Experimental results

As measured, CsAl(SO4)2(H2O)12 (at 589 nm, cubic) is found to have a refractive index of 1.4587.
K3(UO2)2F7(H2O)2 (at 589 nm, greatest principal value) was studied experimentally, and its refractive index equals 1.502.
ThAl(UO2)7(PO4)4O2(OH)5(H2O)15 (P-1, at 589 nm, althupite, triclinic, greatest principal value) was studied experimentally, and its refractive index equals 1.665.
As measured, SiO2 (amorphous, at 550 nm) is found to have a refractive index of 1.459.
ZnS (at 589.3 nm, cubic, 298 K) was studied experimentally, and its refractive index equals 2.37.
As measured, Mn2SiO4 (at 589 nm, tephroite, greatest principal value) is found to have a refractive index of 1.817.
As measured, CaAl2(CO3)2(OH)4(H2O)6 (at 589 nm, para-alumohydrocalcite, middle principal value) is found to have a refractive index of 1.492.
As measured, ZnS (polycrystal, nominal value for infrared window) is found to have a refractive index of 2.2.
As measured, NiO (Fm-3m, at 589 nm, bunsenite) is found to have a refractive index of 2.23.
As measured, C (Fd-3m, at 589 nm, diamond, natural diamond) is found to have a refractive index of 2.419.
Ta2O5 (amorphous, film, at 590 nm, anodic film) was studied experimentally, and its refractive index equals 2.2.
As measured, Ca5(PO4)3F (at 589 nm, apatite, mean of the principal indices) is found to have a refractive index of 1.633.
PbSbO2Cl (Cmcm, at 671 nm, nadorite, Li light, Djebel Nador sample, middle principal value) was studied experimentally, and its refractive index equals 2.35.
PbCl2 (at 589 nm, orthorhombic, least principal value, 298 K) was studied experimentally, and its refractive index equals 2.199.
As measured, ZnF2(Pb5(CrO4)3SiO4)2 (at 589 nm, hemihedrite, middle principal value) is found to have a refractive index of 2.32.
As measured, Al2SiO5 (at 589 nm, andalusite, pure, Fe-free end, least principal value) is found to have a refractive index of 1.629.
As measured, CdS (at 630 nm, hexagonal, class 6mm, in the basal plane) is found to have a refractive index of 2.46.
KNbO3 (orthorhombic, least principal value) was studied experimentally, and its refractive index equals 2.1194.
As measured, BaF2 (at 656 nm) is found to have a refractive index of 1.473.
As measured, Si (at 700 nm) is found to have a refractive index of 3.765.
As measured, ZnCl2 (at 589 nm, hexagonal, along c, 298 K) is found to have a refractive index of 1.713.
As measured, Mg0.74Fe0.26SiO3 (at 589 nm, orthopyroxene (hypersthene), middle principal value) is found to have a refractive index of 1.702.
As measured, K2NbF7 (at 589 nm, middle principal value) is found to have a refractive index of 1.44.
MgF2 (film, visible) was studied experimentally, and its refractive index equals 1.35.